Laboratory data

formula, source, shear modulus [GPa]
"Fe2SiO4 (fayalite (olivine), isotropic average, 298 K)", lab-measured, 50.7
"Pu (polycrystal, alpha, 298 K)", lab-measured, 41
"Mg1.8Fe0.2SiO4 (olivine, isotropic average, 1500 K)", lab-measured, 61.7
Ta (single-crystal shear modulus on the glide plane), lab-measured, 60